{"formula": "YBa2Cu3O7 (film, zero resistance)", "source": "lab-measured", "superconducting temperature [K]": 84}
{"formula": "Bi2Sr2CaCu2O8 (Bi-2212, approximate, typical value)", "source": "lab-measured", "superconducting temperature [K]": 80}
{"formula": "Ge3Rh5 (orthorhombic, related to InNi2)", "source": "lab-measured", "superconducting temperature [K]": 2.12}
{"formula": "HoBa2Cu3O7 (onset; nominal O7)", "source": "lab-measured", "superconducting temperature [K]": 93}
{"formula": "Nb (bulk, at one atmosphere)", "source": "lab-measured", "superconducting temperature [K]": 9.25}
{"formula": "Bi2Sr2CaCu2O8 (film, Bi2212, highest value measured on films)", "source": "lab-measured", "superconducting temperature [K]": 91}
{"formula": "(W0.5Ru0.5)80P20 (amorphous, metallic glass)", "source": "lab-measured", "superconducting temperature [K]": 4.57}
{"formula": "Tl2Ba2Ca2Cu3O10 (ceramic, Tl-2223, approximate)", "source": "lab-measured", "superconducting temperature [K]": 105}